Values from experiment

| compound | electron mobility [cm²/(V s)], experimental |
|---|---|
| GaN (film, 1.4e+15 carriers per cm³, n-type, Si-doped, Hall, 77 K) | 11200 |
| CdS (5e+19 carriers per cm³, In-doped, 300 K) | 160 |
| Te (intrinsic range, 358 K) | 1100 |
| CdTe (F-43m, zincblende, intrinsic, 300 K) | 1000 |
| Ga0.47In0.53As (film, 2e+15 carriers per cm³, undoped n-type, highest of samples, 77 K) | 12000 |
| SiC (F-43m, film, 3C, n-type, undoped, free-standing CVD film, approximate, Hall, 298 K) | 400 |
| Ga2O3 (C2/m, film, 1.6e+18 carriers per cm³, β, Ge-doped, MBE on (010) Ga2O3:Fe) | 97 |
| GaAs (film, 4.5e+18 carriers per cm³, n-type, Si-doped, MBE-grown, delta-doped surface layer etched off, Hall) | 1350 |
| PrB4 (ceramic, 1.6e+22 carriers per cm³, metallic, single-band analysis, corrected for porosity, Hall, 293 K) | 9.7 |
| PbS (purest material, drift, 300 K) | 800 |
| Si (highest-quality undoped, 300 K) | 1500 |
| ZnO (P63mc, film, 1.9e+17 carriers per cm³, wurtzite, MBE film on c-sapphire, ZnO/MgO double buffer, n-type, Hall) | 121 |
| GaN (film, 1.8e+15 carriers per cm³, n-type, unintentionally doped, Hall, 298 K) | 1260 |
| GaAs (1e+15 carriers per cm³, n-type, undoped, grown by liquid epitaxy, 77 K) | 25000 |
| C (lightly doped, 300 K) | 1800 |
| CdTe (impurity concentration 1e16 cm-3, 300 K) | 900 |
| Ga2O3 (C2/m, film, 9.5e+17 carriers per cm³, β, Si-doped, LPCVD homoepitaxial on (001)) | 42 |
| Si (purest material available, drift, 300 K) | 1350 |
| Si (298 K) | 1360 |
| Pb2P2Se6 (P21/c, monoclinic) | 10 |
| ZnO (film, hexagonal, 0.6% B doped, n-type, spray-pyrolysed polycrystalline film, Hall, 298 K) | 20 |
| SiC (P63mc, 6H, along c, 298 K) | 85 |
| CdSb (300 K) | 660 |
| GaN (P63mc, film, 8.4e+16 carriers per cm³, wurtzite, n-type, 3 um epilayer on c-axis sapphire, AlN buffer, Hall, 300 K) | 500 |